Experimental results

Q: What Grüneisen parameter has been measured for Fe2O3 (R-3c, polycrystal, α-Al2O3 type (trigonal), 298 K)?
A: 1.981.

Q: What Grüneisen parameter has been measured for Ho?
A: 0.9.

Q: What Grüneisen parameter has been measured for Fe2SiO4 (Pnma, olivine, from measured expansion, heat capacity and Hill-average bulk modulus, 298 K)?
A: 1.245.

Task: give the experimental result for MgCO3 (R-3c, magnesite, 298 K).
Answer: Grüneisen parameter 1.32

Q: What Grüneisen parameter has been measured for MgAl2O4 (Fd-3m, spinel, thermodynamic, with Hill average bulk modulus, 298 K)?
A: 1.389.

Task: give the experimental result for Fe2SiO4 (α (olivine), mean over range, from heat capacity, expansion, volume and bulk modulus, 350 to 700 K).
Answer: Grüneisen parameter 1.15

Q: What Grüneisen parameter has been measured for LiBr (298 K)?
A: 1.7.

Q: What Grüneisen parameter has been measured for LiBr (Fm-3m, NaCl structure, 298 K)?
A: 1.88.

Q: What Grüneisen parameter has been measured for MgSiO3 (enstatite, 300 K)?
A: 1.23.

Task: give the experimental result for Ca3Al2(SiO4)3 (Ia-3d, grossular garnet, 600 K).
Answer: Grüneisen parameter 1.2

Q: What Grüneisen parameter has been measured for Mg (hexagonal, anisotropic component, strain perpendicular to c, in the basal plane, 283 K)?
A: 1.54.

Q: What Grüneisen parameter has been measured for Os (close-packed)?
A: 2.

Q: What Grüneisen parameter has been measured for Ta (bcc, from expansion, compressibility and heat capacity, 298 K)?
A: 1.75.

Task: give the experimental result for Mg2Si (high-temperature value).
Answer: Grüneisen parameter 1.32

Q: What Grüneisen parameter has been measured for KBr (Fm-3m, NaCl structure, 298 K)?
A: 1.46.

Task: give the experimental result for Fe (Im-3m, bcc).
Answer: Grüneisen parameter 1.6